formula & method & unit cell \\
\hline
Li0.93WO3 (Pm-3m, cubic) & experiment & a = 3.722 Å \\